composition & method & unit cell \\
\hline
Hg0.8Bi0.2Ba2Ca2Cu3O8 (1223, nominal composition) & experiment & a = 3.85 Å, c = 15.81 Å \\
Y3Ga3.6In0.4CrO12 (Ia-3d, garnet) & experiment & a = 12.34 Å \\
Rb2CuCl4(H2O)2 (P42/mnm, H4_1 (K2CuCl4(H2O)2 type)) & experiment & c = 8 Å \\
K2Mo3O10 & experiment & a = 13.95 Å \\
Al3V (I4/mmm, D022) & experiment & a = 3.78 Å, c = 8.32 Å \\
CaFe2As1.9P0.1 (I4/mmm, ThCr2Si2 type) & experiment & a = 3.9 Å, c = 11.65 Å \\
MoSi2 (I4/mmm, C11b) & experiment & a = 3.21 Å, c = 7.85 Å \\
HoTe (Fm-3m, NaCl type) & experiment & a = 6.05 Å \\
Sn (powder, tetragonal, 298 K) & experiment & a = 5.83 Å, c = 3.18 Å \\
In2Zn7O10 (R-3m, (1,7)-type) & experiment & a = 3.31 Å, c = 73.62 Å \\
UCu3Cr2Al7 (polycrystal) & experiment & a = 8.78 Å, c = 5.09 Å \\
YbPr2S4 (I-43d, Th3P4 type) & experiment & a = 8.55 Å \\
CaS2O3(H2O)6 (triclinic) & experiment & a = 5.76 Å, c = 10.66 Å \\
Nb5O12F (orthorhombic) & experiment & a = 6.15 Å, b = 18.29 Å, c = 3.92 Å \\
N (Pa-3, α, below -237.54 C) & experiment & a = 5.66 Å \\
Tb2.4Pb0.4S4 (cubic) & experiment & a = 8.4 Å \\